Laboratory data

As measured, LaSi2 is found to have a microindentation hardness of 476 kgf/mm².